{"formula": "GaAs (film, lattice-matched, from band gap difference of 483 meV minus measured conduction band offset, with Ga0.5In0.5P, GaAs's edge is higher)", "source": "experimental", "size of the valence band offset [meV]": 262}
{"formula": "In0.53Ga0.47As (with InP)", "source": "experimental", "size of the valence band offset [meV]": 346}
{"formula": "InP (lattice-matched superlattice, with Ga0.47In0.53As, Ga0.47In0.53As's edge is higher)", "source": "experimental", "size of the valence band offset [meV]": 346}
{"formula": "Al0.46In0.54As (film, MOVPE, from self-consistent Schrodinger-Poisson analysis, with InP, Al0.46In0.54As's edge is higher, 4.5 K)", "source": "experimental", "size of the valence band offset [meV]": 295}
{"formula": "In0.15Ga0.85As (heavy-hole band edge, strained to GaAs, with GaAs)", "source": "experimental", "size of the valence band offset [meV]": 52}
{"formula": "ZnSe (type I, with Zn0.77Mn0.23Se)", "source": "experimental", "size of the valence band offset [meV]": 20}
{"formula": "In0.53Ga0.47As (InP grown on InGaAs, with InP)", "source": "experimental", "size of the valence band offset [meV]": 260}
{"formula": "Cd0.2Zn0.8Se (film, strained quantum well, approximate value, Cd content about 0.20, with ZnSe)", "source": "experimental", "size of the valence band offset [meV]": 80}